Reported measurements

Q: What unit cell has been measured for Mg3Si2O5(OH)4 (orthochrysotile 2Orcl)?
A: a = 5.32 Å.

Q: What unit cell has been measured for LaHg3 (P63/mmc, Ni3Sn type, hexagonal)?
A: a = 6.82 Å, c = 4.97 Å.

Task: give the experimental result for Cu3P (Cu3As type, hexagonal).
Answer: unit cell a = 6.95 Å, c = 7.15 Å

Q: What unit cell has been measured for YAsO4 (I41/amd, zircon)?
A: a = 7.04 Å, c = 6.25 Å.

Q: What unit cell has been measured for PbGa2S4 (orthorhombic)?
A: a = 20.44 Å.

Q: What unit cell has been measured for V0.25Pt0.75O2 (powder, orthorhombic CaCl2 type)?
A: a = 4.46 Å, b = 4.55 Å, c = 3.09 Å.

Task: give the experimental result for Fe(NH3)6Cl2 (Fm-3m, K2PtCl6 type (J1_1)).
Answer: unit cell a = 10.17 Å

Task: give the experimental result for RbLaS2 (R-3m, α-NaFeO2 type).
Answer: unit cell a = 4.29 Å, c = 22.89 Å

Task: give the experimental result for PbZr0.4Ti0.6O3 (film, tetragonal, 50 nm epitaxial film on SrTiO3 (100), strained).
Answer: unit cell c = 4.23 Å

Q: What unit cell has been measured for TbAs (Fm-3m, NaCl structure)?
A: a = 5.82 Å.

Q: What unit cell has been measured for Hf3N2 (rhombohedral)?
A: a = 3.21 Å, c = 23.26 Å.

Task: give the experimental result for Au0.112Zn0.888 (P63/mmc, ϵ, hcp (A3 type)).
Answer: unit cell a = 2.81 Å, c = 4.38 Å

Q: What unit cell has been measured for FeS (F-43m, sphalerite-type, Fe-rich Fe1+xS, x = 0.03-0.10)?
A: a = 5.42 Å.

Task: give the experimental result for ZnGa2S4 (tetragonal).
Answer: unit cell c = 10.36 Å

Q: What unit cell has been measured for AgTl2Fe(CN)6 (face-centred cubic)?
A: a = 10.56 Å.

Task: give the experimental result for Na4ThF8 (cubic).
Answer: unit cell a = 11.04 Å